Measured properties

Measurements on PuB (cubic) yield a melting point of 2050 °C.